{"formula": "FeRh (Pm-3m, CsCl, type AM2, transforms to ferromagnetic at 328 K)", "source": "lab-measured", "magnetic order": "antiferromagnetic"}
{"formula": "Dy (P63/mmc, hcp, low-temperature state, antiferromagnetic at higher temperature)", "source": "lab-measured", "magnetic order": "ferromagnetic"}
{"formula": "CrCl3 (A-type, bilayer)", "source": "lab-measured", "magnetic order": "antiferromagnetic"}
{"formula": "GeFe2O4", "source": "lab-measured", "magnetic order": "antiferromagnetic"}
{"formula": "Co3O4 (spinel)", "source": "lab-measured", "magnetic order": "antiferromagnetic"}
{"formula": "Eu2TiO4", "source": "lab-measured", "magnetic order": "ferromagnetic"}
{"formula": "ErMnO3 (hexagonal, Mn3+ order)", "source": "lab-measured", "magnetic order": "antiferromagnetic"}
{"formula": "BaFe10.4Co0.8Ti0.8O19 (M-type hexaferrite)", "source": "lab-measured", "magnetic order": "ferrimagnetic"}
{"formula": "Ba2YRuO6 (Fm-3m, double perovskite)", "source": "lab-measured", "magnetic order": "antiferromagnetic"}
{"formula": "FeO(OH) (γ (lepidocrocite))", "source": "lab-measured", "magnetic order": "antiferromagnetic"}
{"formula": "CsCoCl3(H2O)2 (canted, weak ferromagnetism)", "source": "lab-measured", "magnetic order": "antiferromagnetic"}
{"formula": "Fe2O3 (hematite (α), canted)", "source": "lab-measured", "magnetic order": "antiferromagnetic"}
{"formula": "Ca2FeMoO6 (double perovskite)", "source": "lab-measured", "magnetic order": "ferrimagnetic"}
{"formula": "RbFeCl3 (commensurate 120 degree structure in basal plane, ferromagnetic chains along c)", "source": "lab-measured", "magnetic order": "antiferromagnetic"}
{"formula": "K0.8Fe1.6Se2 (block order with iron vacancy ordering)", "source": "lab-measured", "magnetic order": "antiferromagnetic"}
{"formula": "Mn5Ge3C0.6 (film, 15 K)", "source": "lab-measured", "magnetic order": "ferromagnetic"}